Values from experiment

formula, source, refractive index
"Mg3(PO4)2(H2O)8 (at 589 nm, bobierrite, least principal value)", experimental, 1.51
"Ca4B4(BO4)(SiO4)3(OH)3(H2O) (P21/c, at 589 nm, bakerite, greatest principal value)", experimental, 1.654
"MgF2 (at 1083 nm, along c, 292.65 K)", experimental, 1.3846
"TiO2 (I41/amd, at 266 nm, anatase, bulk, along c, 298 K)", experimental, 2.6
"BaTiO3 (tetragonal 4mm, along c, 303 K)", experimental, 2.365
"Ca4Si3O10(H2O)2 (at 589 nm, trabzonite, least principal value)", experimental, 1.632
"ZnS (P63mc, at 589 nm, wurtzite, in the basal plane)", experimental, 2.36
"YAlO3 (Pnma, undoped, middle principal value, 300 K)", experimental, 1.943